As measured, Mn2GeO4 (Pnma, polycrystal, olivine structure, bulk density 4.72 g/cm3) is found to have a transverse speed of sound of 3.3 km/s. As measured, CsI (polarized along [1-10], along [110], 293 K) is found to have a transverse speed of sound of 1.39 km/s. Ti was studied experimentally, and its transverse speed of sound equals 3.12 km/s. As measured, NaCl is found to have a transverse speed of sound of 2.57 km/s.